In the laboratory, P4 (white, 298 K) shows a heat capacity of 94 J/(mol K).

According to lab measurements, NaF (298 K) has a heat capacity of 47.15 J/(mol K).

According to lab measurements, C (diamond, 273 to 373 K) has a heat capacity of 6.25 J/(mol K).

According to lab measurements, SiS2 has a heat capacity of 77 J/(mol K).

According to lab measurements, Sb2O3 (orthorhombic, 298 K) has a heat capacity of 101.3 J/(mol K).

According to lab measurements, Na2SO4(H2O)10 (298 K) has a heat capacity of 575.7 J/(mol K).

In the laboratory, CoSO4 (298 K) shows a heat capacity of 103 J/(mol K).

According to lab measurements, AlCl3 (298 K) has a heat capacity of 91.1 J/(mol K).

According to lab measurements, MoO3 (rhombic, 298.73 K) has a heat capacity of 73.64 J/(mol K).

According to lab measurements, Cu6Sn5 (298 K) has a heat capacity of 278 J/(mol K).

According to lab measurements, P (white (yellow) phosphorus, 298 K) has a heat capacity of 23.22 J/(mol K).

According to lab measurements, TiBr2 (P-3m1, 298.15 K) has a heat capacity of 78.7 J/(mol K).

In the laboratory, S (from tabulated Cp(T) polynomial fit, 298 K) shows a heat capacity of 23.383 J/(mol K).

According to lab measurements, VCl3 (R-3, 298 K) has a heat capacity of 93.18 J/(mol K).

According to lab measurements, K (from polynomial fit to data, 298.15 K) has a heat capacity of 29.522 J/(mol K).

In the laboratory, CaCl2(H2O)4 (298 K) shows a heat capacity of 256 J/(mol K).

According to lab measurements, CsOH (298 K) has a heat capacity of 67.9 J/(mol K).

According to lab measurements, Ta (commercially pure, 298 K) has a heat capacity of 25.2 J/(mol K).

In the laboratory, Si3N4 (ceramic, hot pressed, 298 K) shows a heat capacity of 100 J/(mol K).

In the laboratory, InSb (listed as cv, 300 K) shows a heat capacity of 49.6 J/(mol K).

In the laboratory, NaO2 (298 K) shows a heat capacity of 72.13 J/(mol K).

In the laboratory, S (monoclinic) shows a heat capacity of 23.5 J/(mol K).

In the laboratory, SnS2 (298 K) shows a heat capacity of 74.31 J/(mol K).

In the laboratory, CaSO4 (anhydrite, 298.15 K) shows a heat capacity of 99.6 J/(mol K).